Reported measurements

CaSO4 (298 K) by measurement -> standard entropy 107 J/(mol K)
P (red, 298 K) by measurement -> standard entropy 23 J/(mol K)
In2Te3 (cubic) by measurement -> standard entropy 231 J/(mol K)
SbCl3 (298 K) by measurement -> standard entropy 187 J/(mol K)